{"formula": "K2ReI6 (orthorhombic, for Re, 300 K)", "source": "measured", "effective paramagnetic moment [μB]": 3.3}
{"formula": "Cu0.897Mn0.103 (annealed, fit between T0 and 2T0, enhanced by superparamagnetic clustering, for Mn)", "source": "measured", "effective paramagnetic moment [μB]": 11}
{"formula": "Gd2(SO4)3(H2O)8 (for Gd)", "source": "measured", "effective paramagnetic moment [μB]": 7.8}
{"formula": "Tb2O3 (apparent moment at room temperature, for Tb, 298 K)", "source": "measured", "effective paramagnetic moment [μB]": 9.7}
{"formula": "Sm2O3 (for Sm, 298 K)", "source": "measured", "effective paramagnetic moment [μB]": 1.5}
{"formula": "Ce2Ir3Sb4 (Pnma, polycrystal, modified Curie-Weiss fit, 0.1 T, for Ce)", "source": "measured", "effective paramagnetic moment [μB]": 2.5}
{"formula": "TiBe1.5Cu0.5 (for Ti, 35 to 120 K)", "source": "measured", "effective paramagnetic moment [μB]": 1.7}
{"formula": "HoCuSi (P6/mmm, AlB2 type, for Ho)", "source": "measured", "effective paramagnetic moment [μB]": 10}
{"formula": "GdCu2In (Fm-3m, L2_1 (Heusler), for Gd)", "source": "measured", "effective paramagnetic moment [μB]": 7.6}
{"formula": "Cs3Cr2Br9 (for Cr)", "source": "measured", "effective paramagnetic moment [μB]": 3.8}
{"formula": "PrO2 (apparent moment at room temperature, for Pr, 300 K)", "source": "measured", "effective paramagnetic moment [μB]": 2.5}
{"formula": "Fe(N2H4)2Cl2 (for Fe)", "source": "measured", "effective paramagnetic moment [μB]": 4.9}